Values from experiment

When Ar (solid) is measured, the melting point is 84 K.

When Rb2CO3 is measured, the melting point is 1110 K.

Researchers measured Xe (fcc) and found that its melting point is 161 K.

When Na (bcc) is measured, the melting point is 370 K.

When Gd2O3 (X-type cubic, recommended value) is measured, the melting point is 2690 K.

Researchers measured ThC (cubic) and found that its melting point is 2770 K.

When CdI2 is measured, the melting point is 661 K.

Researchers measured TiO2 (P42/mnm, rutile, in 1 atm oxygen) and found that its melting point is 2180 K.

Researchers measured Ag (Fm-3m, fcc) and found that its melting point is 1240 K.

When Tl2S (congruent) is measured, the melting point is 728 K.

When PbF2 (cubic) is measured, the melting point is 1100 K.

When CO (solid, triple point) is measured, the melting point is 68 K.

When Sb (gray metallic, rhombohedral) is measured, the melting point is 904 K.

Researchers measured UO2 (ceramic, approximate) and found that its melting point is 3080 K.

When Te (P3121) is measured, the melting point is 723 K.

When Cu3SbSe4 is measured, the melting point is 734 K.

Researchers measured K2Si4O9 (B) and found that its melting point is 1040 K.

Researchers measured Th (Im-3m, β, bcc) and found that its melting point is 2030 K.

Researchers measured CaF2 and found that its melting point is 1680 K.

Researchers measured Cs2MoO4 (hexagonal) and found that its melting point is 1230 K.

When F (solid) is measured, the melting point is 54 K.

Researchers measured Ti3B4 and found that its melting point is 2480 K.

Researchers measured PbMoO4 and found that its melting point is 1340 K.

When Ni2SiO4 (olivine) is measured, the melting point is 1920 K.

Researchers measured Nb and found that its melting point is 2790 K.

When ThO2 is measured, the melting point is 3560 K.

Researchers measured La2O3 (trigonal) and found that its melting point is 2590 K.

When Ti2O3 (s-B (high-temperature)) is measured, the melting point is 2110 K.

When BN is measured, the melting point is 3280 K.

Researchers measured NaNH2 and found that its melting point is 483 K.

Researchers measured In (I4/mmm, tetragonal, In type) and found that its melting point is 430 K.

Researchers measured AlP (F-43m, zincblende) and found that its melting point is 2820 K.